Reported measurements

When WTe2 is measured, the density is 9.4 g/cm³.

When Al2O3 (alpha, 293 K) is measured, the density is 4 g/cm³.

When Cu10.4Hg1.6Sb4S12 (I-43m, schwatzite (mercurian tetrahedrite), X-ray density) is measured, the density is 5.4 g/cm³.

When Al2SiO5 (Pnma, sillimanite, relative density) is measured, the density is 3.2 g/cm³.

When ZnS (F-43m, zincblende, natural, 0.79 wt% Cd incl. Cu) is measured, the density is 4 g/cm³.

Researchers measured EuNi5 (P6/mmm, CaCu5 type, X-ray density from lattice constants) and found that its density is 9 g/cm³.

Researchers measured Ag0.976Cd0.024 and found that its density is 10 g/cm³.

Researchers measured Nd (from melt electrolysis, 288 K) and found that its density is 7 g/cm³.

Researchers measured CuI (288 K) and found that its density is 5.7 g/cm³.

Researchers measured W (specific gravity relative to water, 293 K) and found that its density is 19 g/cm³.

When VF3 (powder, printed as specific gravity, 292 K) is measured, the density is 3.4 g/cm³.

Researchers measured FeAs2 and found that its density is 7.4 g/cm³.

Researchers measured YBa2Cu3O6 (tetragonal oxygen-defect perovskite, X-ray density from cell) and found that its density is 6.2 g/cm³.

When Mo (reinforcement filament or whisker, from specific gravity) is measured, the density is 10 g/cm³.

Researchers measured Ba(NO2)2(H2O) (hexagonal, 293 K) and found that its density is 3.2 g/cm³.

Researchers measured GdCr3S6 (orthorhombic) and found that its density is 4.5 g/cm³.

When Cs3Yb(SO4)3 (R3c, rhombohedral) is measured, the density is 4 g/cm³.

Researchers measured (NH4)2.46Cs0.54Ga2(PO4)3 (monoclinic, calculated from X-ray cell) and found that its density is 3.1 g/cm³.

When TlI (Pm-3m, cubic, calculated from unit cell) is measured, the density is 7.5 g/cm³.

When Mn (one of several solid forms) is measured, the density is 7.3 g/cm³.

Researchers measured Na22K(SO4)9(CO3)2Cl (hanksite, specific gravity) and found that its density is 2.6 g/cm³.

Researchers measured HfC (NaCl type, theoretical (from lattice)) and found that its density is 13 g/cm³.

When BaSnO3 (Pm-3m, cubic perovskite, X-ray density) is measured, the density is 7.2 g/cm³.

When MnI2 (P-3m1, CdI2 type, from X-ray lattice parameters) is measured, the density is 5 g/cm³.